Measured properties

Measurements on NaAuSn (orthorhombic oP12) yield a unit cell of a = 7.47 Å, b = 8.08 Å, c = 4.53 Å.
Measurements on Ca4Al2O6Cl2(H2O)6 (AFm) yield a unit cell of a = 5.729 Å, c = 41.233 Å.